In the laboratory, BaLa4Ti4O15 (ceramic, textured, microwave frequency) shows a static permittivity of 53.

In the laboratory, Ba4.5Sm9Ti18O54 (ceramic, microwave frequency, sintered without hot pressing) shows a static permittivity of 82.

According to lab measurements, Al2O3 (sapphire, microwave, about 10 GHz, in the basal plane) has a static permittivity of 9.4.

According to lab measurements, PbZn0.3033Nb0.6067Ti0.09O3 (eps33, stress-free, along poling direction) has a static permittivity of 3000.